{"formula": "TlBa2Ca3Cu4O11 (Tl 1234)", "source": "lab-measured", "superconducting temperature [K]": 122}
{"formula": "CeNi0.8Bi2", "source": "lab-measured", "superconducting temperature [K]": 4}
{"formula": "YBa2Cu3O7 (Y-Ba-Cu-O system)", "source": "lab-measured", "superconducting temperature [K]": 92}
{"formula": "Nb0.9494H0.0506 (α-bcc, cooled from 800 C)", "source": "lab-measured", "superconducting temperature [K]": 7.83}
{"formula": "URu2Si2 (tetragonal, approximate onset)", "source": "lab-measured", "superconducting temperature [K]": 1.1}
{"formula": "ErRh4B4 (film, evaporated on sapphire, nominal composition)", "source": "lab-measured", "superconducting temperature [K]": 8.3}
{"formula": "Bi2.1Sr1.9CaCu2O8.20 (ceramic, Bi-2212)", "source": "lab-measured", "superconducting temperature [K]": 76}
{"formula": "YBa2Cu3O7 (approximate, typical of rare-earth cuprate class)", "source": "lab-measured", "superconducting temperature [K]": 90}
{"formula": "BaFe2(As0.78P0.22)2 (film, onset, PLD film strained on MgO)", "source": "lab-measured", "superconducting temperature [K]": 26.5}
{"formula": "Bi2Sr2CaCu2O8 (Bi-2212, underdoped by oxygen reduction, hole concentration about 0.14, oxygen content 8+delta)", "source": "lab-measured", "superconducting temperature [K]": 79}
{"formula": "Bi4Sr3Ca3Cu4O16 (ceramic, Bi 2212, nominal composition)", "source": "lab-measured", "superconducting temperature [K]": 83}
{"formula": "Bi1.6Pb0.6Sr1.8CaCu2O8 (Bi-2212, overdoped)", "source": "lab-measured", "superconducting temperature [K]": 65}
{"formula": "LiC2 (graphite intercalation compound)", "source": "lab-measured", "superconducting temperature [K]": 1.9}
{"formula": "Tc (P63/mmc, hcp)", "source": "lab-measured", "superconducting temperature [K]": 7.77}
{"formula": "La3In (maximum reported value)", "source": "lab-measured", "superconducting temperature [K]": 10.4}
{"formula": "PtNb", "source": "lab-measured", "superconducting temperature [K]": 2.4}
{"formula": "Y0.8Al0.2Ba2Cu3O7", "source": "lab-measured", "superconducting temperature [K]": 80}
{"formula": "MgB2 (10B isotope)", "source": "lab-measured", "superconducting temperature [K]": 40.2}
{"formula": "Hg0.8Pb0.2Ba2Ca2Cu3O8 (tetragonal)", "source": "lab-measured", "superconducting temperature [K]": 125}
{"formula": "Mo3(Se0.4Te0.6)4 (Mo3Se4 type, upper end of transition width, zero pressure)", "source": "lab-measured", "superconducting temperature [K]": 1.83}
{"formula": "TlBa2CaCu2O7 (quenched, oxygen loss about 0.03 per formula, maximum)", "source": "lab-measured", "superconducting temperature [K]": 110}
{"formula": "Zr0.13Mo0.87B2", "source": "lab-measured", "superconducting temperature [K]": 10}
{"formula": "La1.8Sr0.2CuO4 (overdoped, x = 0.2)", "source": "lab-measured", "superconducting temperature [K]": 28}
{"formula": "Tl (α)", "source": "lab-measured", "superconducting temperature [K]": 2.38}